- ThSiO4 (P21/c, huttonite (monazite group), 150 g load, natural mineral): Vickers hardness (measured) 318 kgf/mm²
- YC2: Vickers hardness (measured) 700 kgf/mm²
- VC (film): Vickers hardness (measured) 3000 kgf/mm²
- Cu (fcc, annealed): Vickers hardness (measured) 45 kgf/mm²